Laboratory data

When AlBeSiO4(OH) (euclase, monoclinic) is measured, the monoclinic angle β is 100 °.

Researchers measured Se3S5 (gamma-sulfur type, monoclinic, approximate composition) and found that its monoclinic angle β is 124 °.

When (NH4)2SeS2O6 (monoclinic) is measured, the monoclinic angle β is 102 °.

Researchers measured Rb3(AlS2)3(GeS2)7 and found that its monoclinic angle β is 91 °.

When Na3B3O4(OH)4 (293 K) is measured, the monoclinic angle β is 98 °.

When NaPO3 (β (Kurrol's salt)) is measured, the monoclinic angle β is 119 °.

Researchers measured NaB5O6(OH)4(H2O)3 (sborgite) and found that its monoclinic angle β is 113 °.

Researchers measured PbSeO4 (monoclinic) and found that its monoclinic angle β is 103 °.

Researchers measured Pb7As9S20 (rathite I) and found that its monoclinic angle β is 99 °.

Researchers measured Bi6Zn2Ta4O21 (H-BZT, high-temperature β, monoclinic zirconolite type) and found that its monoclinic angle β is 101 °.

Researchers measured WO2 (powder, commercial powder) and found that its monoclinic angle β is 121 °.

When Al(SO4)(OH)(H2O)5 (jurbanite, P2_1/n setting) is measured, the monoclinic angle β is 102 °.

Researchers measured Sm2O3 (B-type) and found that its monoclinic angle β is 100 °.

Researchers measured LiAl0.10Mn0.90O2 (powder, monoclinic) and found that its monoclinic angle β is 116 °.

When BaAl2Ge2O8 (celsian type) is measured, the monoclinic angle β is 115 °.

Researchers measured MgSiO3 (low clinoenstatite, 300 K) and found that its monoclinic angle β is 108 °.

Researchers measured OsF5 (RhF5 type) and found that its monoclinic angle β is 100 °.

When TlCl3 (AlCl3 type) is measured, the monoclinic angle β is 110 °.

Researchers measured FeAl3 (monoclinic) and found that its monoclinic angle β is 108 °.